- Bi2Te3 (R-3m, density-of-states): electron mass (measured) 0.27 m_e
- Cd3As2 (I41cd, α, tetragonal, density-of-states): electron mass (measured) 0.046 m_e
- GaAs (7e+18 carriers per cm³, n-type): electron mass (measured) 0.092 m_e
- SiC (P63mc, 4H, along Gamma-M): electron mass (measured) 0.58 m_e
- ZnO: electron mass (measured) 0.27 m_e
- InP (F-43m, zincblende, Gamma valley): electron mass (measured) 0.0795 m_e
- Sn (α, density-of-states): electron mass (measured) 0.02 m_e
- InAs (5e+18 carriers per cm³, n-type, heavily doped, at Fermi level): electron mass (measured) 0.053 m_e